Experiment gives Ti4AlN2.9 (polycrystal, 413 MAX phase) a linear thermal expansion coefficient of 9.7 10⁻⁶/K.

Experiments find that RbI (Fm-3m, NaCl structure, 100 K) has a linear thermal expansion coefficient of 32.5 10⁻⁶/K.

Experiment gives (ZrO2)0.91(Y2O3)0.09 (ceramic, 1273 K) a linear thermal expansion coefficient of 9.5 10⁻⁶/K.

Experiments find that CdLi (293 K) has a linear thermal expansion coefficient of 38 10⁻⁶/K.

Experiment gives KMg3(Si3Al)O10F2 (fluor-phlogopite, mean, above 400 C, along a) a linear thermal expansion coefficient of 6.2 10⁻⁶/K.

Experiment gives Zn (293 K) a linear thermal expansion coefficient of 32.5 10⁻⁶/K.

Experiment gives Cu (electrolytic tough pitch, cold worked, 298 K) a linear thermal expansion coefficient of 17 10⁻⁶/K.

Experiments find that KH2PO4 (along c, 293 K) has a linear thermal expansion coefficient of 44.4 10⁻⁶/K.

Experiment gives Bi2Te3 (R-3m, tetradymite, 300 K) a linear thermal expansion coefficient of 16 10⁻⁶/K.

Experiments find that YbC2 (I4/mmm, CaC2 type, along c, 5 to 297 K) has a linear thermal expansion coefficient of 1 10⁻⁶/K.

Experiment gives Mg2Al4Si5O18 (cordierite, mean, within about 25-1000 C) a linear thermal expansion coefficient of 2.6 10⁻⁶/K.

Experiments find that (ZrO2)0.92(Y2O3)0.08 (in air and in 5% H2) has a linear thermal expansion coefficient of 10.3 10⁻⁶/K.

Experiment gives Bi (in the basal plane, 200 K) a linear thermal expansion coefficient of 11.2 10⁻⁶/K.

Experiment gives Sn (in the basal plane, 287 to 298 K) a linear thermal expansion coefficient of 16.8 10⁻⁶/K.

Experiment gives NaAlSi2O6 (jadeite, along a, 297 to 1073 K) a linear thermal expansion coefficient of 8.5 10⁻⁶/K.

Experiment gives SiC (ceramic, mirror substrate material) a linear thermal expansion coefficient of 2.2 10⁻⁶/K.

Experiment gives Ag a linear thermal expansion coefficient of 18 10⁻⁶/K.

Experiments find that Al4.78Si1.22O9.61 (mullite, along c, 573 to 1273 K) has a linear thermal expansion coefficient of 7 10⁻⁶/K.

Experiments find that Cu (273 K) has a linear thermal expansion coefficient of 16.17 10⁻⁶/K.

Experiment gives Mo (Im-3m, bcc, 273 to 373 K) a linear thermal expansion coefficient of 4.8 10⁻⁶/K.

Experiments find that Pt (commercially pure, 298 K) has a linear thermal expansion coefficient of 9.1 10⁻⁶/K.

Experiment gives Ti (commercially pure Grade 1, 293 to 1088 K) a linear thermal expansion coefficient of 10.1 10⁻⁶/K.

Experiments find that C (diamond, 173 K) has a linear thermal expansion coefficient of 0.4 10⁻⁶/K.

Experiment gives ZnSe (CVD material, 273 K) a linear thermal expansion coefficient of 7.1 10⁻⁶/K.

Experiments find that Fe (293 K) has a linear thermal expansion coefficient of 11.7 10⁻⁶/K.

Experiments find that PbS has a linear thermal expansion coefficient of 20.2 10⁻⁶/K.

Experiment gives ZrSi2 (ZrSi2 type, almost constant over the range, along b, 300 to 1500 K) a linear thermal expansion coefficient of 8 10⁻⁶/K.

Experiment gives Ti a linear thermal expansion coefficient of 9.18 10⁻⁶/K.

Experiments find that YLiF4 (I41/a, Nd-doped laser crystal, along c, 273 to 523 K) has a linear thermal expansion coefficient of 8 10⁻⁶/K.

Experiment gives Y2O3 (293 to 1273 K) a linear thermal expansion coefficient of 7.2 10⁻⁶/K.

Experiments find that SiO2 (cristobalite, mean linear, 293 to 373 K) has a linear thermal expansion coefficient of 12.5 10⁻⁶/K.

Experiments find that (NH4)2FeCl5(H2O) (along a, 298 K) has a linear thermal expansion coefficient of 86 10⁻⁶/K.